The conduction band of CdTl₂Se₄ lies 0.84 eV above its valence band. For Tl₂SiS₃, $E_g$ = 2.6 eV.